{"formula": "SiO2 (amorphous, fused silica)", "source": "experimental", "Young's modulus [GPa]": 69.6}
{"formula": "Y (hexagonal)", "source": "experimental", "Young's modulus [GPa]": 63.5}
{"formula": "Al67Ti25Fe8 (Pm-3m, L1_2)", "source": "experimental", "Young's modulus [GPa]": 181}
{"formula": "Au (fcc, along [100])", "source": "experimental", "Young's modulus [GPa]": 42}
{"formula": "ZrSiO4 (I41/amd, ceramic, zircon, sintered thin rods, 523 K)", "source": "experimental", "Young's modulus [GPa]": 221}
{"formula": "Sb", "source": "experimental", "Young's modulus [GPa]": 77.8}
{"formula": "Cu (polycrystal)", "source": "experimental", "Young's modulus [GPa]": 114}
{"formula": "Ir (fcc, 293 K)", "source": "experimental", "Young's modulus [GPa]": 528}